formula & method & density [g/cm³] \\
\hline
Bi (291 K) & experiment & 9.85 \\
Ag0.5Al2.5S4 (Fd-3m, spinel) & experiment & 3.26 \\
C60 (3D-polymerized fullerite, ultrahard, quenched after synthesis at 13 GPa and 1870 K) & experiment & 3.15 \\
Fe0.651Ni0.349 & experiment & 8.15 \\
Nb0.6Os0.4 (P42/mnm, σ-phase) & experiment & 13.4 \\
BF3NH3 (orthorhombic) & experiment & 1.864 \\
Mg5Si2O8F2 (P21/c, chondrodite, 298 K) & experiment & 3.136 \\
FeS2 (pyrite, given as specific gravity) & experiment & 5 \\
Ni(NH3)6Cl2 (Fm-3m) & experiment & 1.526 \\
Ni (specific gravity, water at 0 C = 1) & experiment & 8.9 \\
Al2SiO5 (sillimanite, natural fibrous gem) & experiment & 3.25 \\
Ca2LaGeS4Cl3 (hexagonal, calculated from X-ray cell) & experiment & 3.363 \\
LiAlO2 (Pna21, β, orthorhombic) & experiment & 2.685 \\
Te (printed as specific gravity) & experiment & 6.2 \\
NaBr(H2O)2 & experiment & 2.2 \\
Co81P19 (amorphous) & experiment & 7.97 \\
V (initial density of shock-test samples) & experiment & 6.1 \\
Bi2MoO6 (γ'', orthorhombic, metastable) & experiment & 7.8 \\
CuAs2O4 (trippkeite) & experiment & 4.49 \\
Se (grey, hexagonal) & experiment & 4.802 \\
Au (approximate mean of several sources) & experiment & 19.258 \\
Na3AlTi3Si6O21(H2O)3 (vinogradovite, natural mineral, Kovdor) & experiment & 2.85 \\
K2Mg(SO4)2(H2O)6 (P21/c, picromerite) & experiment & 2.1 \\
Cu (printed as specific gravity) & experiment & 8.89 \\